Experimental results

[experimental] SrHfO3 (E2_1 (perovskite type), listed as cubic): unit cell = a = 4.08 Å
[experimental] KMnF3 (tetragonal, below Tc2, pseudotetragonal perovskite subcell, 91 K): unit cell = a = 4.16 Å, c = 4.19 Å
[experimental] CuAu (P4/mmm, L1_0): unit cell = a = 3.97 Å, c = 3.66 Å
[experimental] Al2O3 (Fd-3m, γ, spinel): unit cell = a = 7.9 Å